[measured] AlSb (F-43m, zincblende, indirect, 300 K): band gap = 1.5 eV
[measured] SiC (P63mc, 4H, indirect, 0 K): band gap = 3.2 eV
[measured] GaAs (direct, Faraday rotation, 297 K): band gap = 1.43 eV
[measured] Si (Fd-3m, diamond cubic, indirect, 300 K): band gap = 1.12 eV
[measured] MgSiO3 (enstatite, normal-incidence specular reflectance, 300 K): band gap = 8.8 eV
[measured] InSb (cubic, direct, 300 K): band gap = 0.18 eV
[measured] SrTiO3 (perovskite): band gap = 3.26 eV
[measured] SnO2 (film, undoped): band gap = 3.6 eV
[measured] SrTiO3: band gap = 3.0 eV
[measured] GaAs0.85Sb0.15 (film, photoemission, 300 K): band gap = 1.18 eV
[measured] SnTe (polycrystal, p-type film, 5 to 8e20 holes per cm3, MIS tunnelling, 4.2 K): band gap = 0.3 eV
[measured] Cu3SbSe4: band gap = 0.32 eV
[measured] CuInTe2 (direct, 298 K): band gap = 1.06 eV
[measured] Mg2NiH4 (powder, low-temperature monoclinic, resistivity and reflection): band gap = 1.68 eV
[measured] Ag2Te (bulk): band gap = 0.06 eV
[measured] CdSiP2: band gap = 2.2 eV
[measured] SnWO4 (Pnna, α, orthorhombic): band gap = 1.7 eV
[measured] KCl: band gap = 8.7 eV
[measured] TlI: band gap = 2.8 eV
[measured] ZnS (direct, 300 K): band gap = 3.66 eV
[measured] Ga2O3 (powder, Zn-doped): band gap = 4.6 eV
[measured] PbTe (direct, 0 K): band gap = 0.2 eV
[measured] CdSe (300 K): band gap = 1.67 eV
[measured] CrSb2 (thermal gap, resistivity versus temperature, 300 to 550 K): band gap = 0.16 eV